CuGaTe2 is characterized by a band gap of approximately 1.23 eV.

The band gap of Cu3Au is 0 eV, as it is metallic.